Laboratory data

Researchers measured Ce0.6Nd0.4Al2 and found that its Curie-Weiss temperature is 4 K.
When (H3O)Fe3(SO4)2(OH)6 (jarosite) is measured, the Curie-Weiss temperature is -700 K.
Researchers measured CeIr4P9Ge3 (Im-3, filled skutterudite) and found that its Curie-Weiss temperature is -6.3 K.
Researchers measured FeCr2O4 (spinel) and found that its Curie-Weiss temperature is -400 K.
Researchers measured NaHoMnWO6 (P21) and found that its Curie-Weiss temperature is -20 K.
When YbPtSb (F-43m, half-Heusler MgAgAs type, Curie-Weiss fit between 5 and 300 K) is measured, the Curie-Weiss temperature is -5.3 K.
Researchers measured GdAl and found that its Curie-Weiss temperature is 64 K.
Researchers measured NdFe4As12 (Curie-Weiss fit above 150 K) and found that its Curie-Weiss temperature is -35 K.
When FeTaO4 (P42/mnm) is measured, the Curie-Weiss temperature is -456 K.
Researchers measured UOTe (P4/nmm, PbFCl type, Curie-Weiss fit up to 400 K) and found that its Curie-Weiss temperature is -56 K.
Researchers measured Pd0.56In0.44 (Curie-Weiss fit with added temperature-independent term) and found that its Curie-Weiss temperature is 0 K.
When NdScO3 (Pnma, orthorhombic, Pbnm) is measured, the Curie-Weiss temperature is -32 K.